formula	zone-centre TO phonon (lab-measured) [cm⁻¹]
BP (F-43m, sphalerite)	823
CuBr	127
RbBr (film, 298 K)	87.5
Si (zone-centre optical phonon, first-order Raman peak)	520.7
SrO (cubic)	227
YbS (300 K)	195
KI (Fm-3m, NaCl type)	102
GaN (P63mc, film, wurtzite, A1, 2 um film on sapphire, 298 K)	533
KBr	113
GaN (P63mc, wurtzite, E1, 300 K)	558.6
BaF2	184
Hg0.91Mn0.09Te (77 K)	118